{"formula": "Au (heat of atomization at 298 K, 298 K)", "source": "measured", "cohesive energy [kJ/mol]": 368}
{"formula": "Er (enthalpy of atomization)", "source": "measured", "cohesive energy [kJ/mol]": 317}
{"formula": "S (standard atomisation enthalpy)", "source": "measured", "cohesive energy [kJ/mol]": 277}
{"formula": "In (atomization enthalpy at 298 K, 298 K)", "source": "measured", "cohesive energy [kJ/mol]": 238.1}
{"formula": "B (heat of atomization)", "source": "measured", "cohesive energy [kJ/mol]": 563}
{"formula": "Nb (enthalpy of atomization at 25 C, 298 K)", "source": "measured", "cohesive energy [kJ/mol]": 770}
{"formula": "Co (standard enthalpy of atomization at 298 K, 298 K)", "source": "measured", "cohesive energy [kJ/mol]": 428}
{"formula": "Li (standard enthalpy of sublimation)", "source": "measured", "cohesive energy [kJ/mol]": 150.5}
{"formula": "B (heat of atomization)", "source": "measured", "cohesive energy [kJ/mol]": 562}
{"formula": "Sc (enthalpy of sublimation)", "source": "measured", "cohesive energy [kJ/mol]": 376}
{"formula": "Li (standard enthalpy of atomization at 298 K, 298 K)", "source": "measured", "cohesive energy [kJ/mol]": 161}
{"formula": "Ho (hexagonal, enthalpy of sublimation)", "source": "measured", "cohesive energy [kJ/mol]": 300.8}
{"formula": "Be (enthalpy of atomisation)", "source": "measured", "cohesive energy [kJ/mol]": 324}
{"formula": "Au (fcc, standard enthalpy of atomization at 298 K, 298 K)", "source": "measured", "cohesive energy [kJ/mol]": 368.8}
{"formula": "K (extrapolated to the melting point)", "source": "measured", "cohesive energy [kJ/mol]": 89.5}
{"formula": "W (standard atomisation enthalpy at 298 K, 298 K)", "source": "measured", "cohesive energy [kJ/mol]": 850}
{"formula": "Si (enthalpy of atomization at room temperature, 298 K)", "source": "measured", "cohesive energy [kJ/mol]": 456}
{"formula": "Si (atomisation enthalpy at 298 K, from standard state, 298 K)", "source": "measured", "cohesive energy [kJ/mol]": 450}
{"formula": "Zn (enthalpy of vaporization from solid)", "source": "measured", "cohesive energy [kJ/mol]": 131}
{"formula": "Sc (enthalpy of atomisation at 298 K, not 0 K, 298 K)", "source": "measured", "cohesive energy [kJ/mol]": 377.8}
{"formula": "B (enthalpy of atomization)", "source": "measured", "cohesive energy [kJ/mol]": 562}
{"formula": "Na (Im-3m, bcc, standard sublimation enthalpy)", "source": "measured", "cohesive energy [kJ/mol]": 109}
{"formula": "Al2O3 (standard enthalpy of atomisation, 298 K)", "source": "measured", "cohesive energy [kJ/mol]": 3076}
{"formula": "Fe (bulk heat of sublimation)", "source": "measured", "cohesive energy [kJ/mol]": 415.5}